When Ge2Sb2Te5 (amorphous, film, at 650 nm) is measured, the extinction coefficient is 2.3.
When Ag (at 10600 nm) is measured, the extinction coefficient is 69.
Researchers measured Sb (at 589 nm) and found that its extinction coefficient is 4.5.
Researchers measured Cr (at 10000 nm) and found that its extinction coefficient is 23.
Researchers measured Al2O3 (at 10600 nm) and found that its extinction coefficient is 0.14.
When InP (at 619.9 nm, 524 K) is measured, the extinction coefficient is 0.43.
When Re (at 472 nm, bulk) is measured, the extinction coefficient is 3.
When Si (amorphous, at 632.8 nm) is measured, the extinction coefficient is 0.42.
When TiSi2 (at 590.4 nm, C54, along a) is measured, the extinction coefficient is 2.9.
Researchers measured Al (film, at 380 nm) and found that its extinction coefficient is 4.2.
When Au (film, at 640 nm, very thin film, about 12.6 nm thick) is measured, the extinction coefficient is 3.6.
When Ag (at 589.3 nm, 298 K) is measured, the extinction coefficient is 3.6.
Researchers measured Ag (film, at 400 nm) and found that its extinction coefficient is 1.9.
Researchers measured Au (film, at 700 nm) and found that its extinction coefficient is 3.8.
When Ni (film, at 1580 nm, evaporated) is measured, the extinction coefficient is 5.1.
When MoS2 (monolayer, at 633 nm) is measured, the extinction coefficient is 1.2.